| composition | Seebeck coefficient [μV/K], experimental |
|---|---|
| Au (older Pb reference scale, 700 K) | 3.43 |
| CoS2 (700 K) | -50 |
| Cu3SbSe4 (2.4e+18 carriers per cm³, sphalerite) | 200 |
| Cu (293 K) | 1.9 |